Reported measurements

formula & method & Vickers hardness [kgf/mm²] \\
\hline
Al25C60 (amorphous, film, 10 gf load, Al-doped C60 film, composition from flux ratio) & experiment & 245 \\
Mg2Ca (523 K) & experiment & 15 \\
MgO (873 K) & experiment & 220 \\
FeAs2 (löllingite, natural mineral, mean of reported values) & experiment & 742 \\
W & experiment & 400 \\
Al2O3 & experiment & 1500 \\
Ca10(PO4)6(OH)2 (P63/m, ceramic, apatite, sintered, >99.2%) & experiment & 600 \\
VN & experiment & 1500 \\